Reported measurements

When Zn (general grain boundary, not twin) is measured, the grain-boundary energy is 0.34 J/m².
When Au is measured, the grain-boundary energy is 0.39 J/m².
Researchers measured Au (polycrystal, general high-angle boundary, 1273 K) and found that its grain-boundary energy is 0.378 J/m².
Researchers measured Ni (average over unspecified grain boundaries, 1273 K) and found that its grain-boundary energy is 0.87 J/m².
Researchers measured Cu0.6Au0.4 (high-angle boundary, 1123 K) and found that its grain-boundary energy is 0.39 J/m².
Researchers measured Cu (polycrystal, average grain boundary, lead-saturated copper, 1173 K) and found that its grain-boundary energy is 0.64 J/m².
Researchers measured Ni (high-angle boundary) and found that its grain-boundary energy is 0.69 J/m².
Researchers measured Cu (non-coherent twin boundary) and found that its grain-boundary energy is 0.44 J/m².
Researchers measured Fe0.97Si0.03 (bcc, high-angle) and found that its grain-boundary energy is 0.617 J/m².
Researchers measured Al2O3 (general boundaries, typical value) and found that its grain-boundary energy is 0.4 J/m².
When Al (polycrystal, nonspecial (random) boundaries, 900 K) is measured, the grain-boundary energy is 0.335 J/m².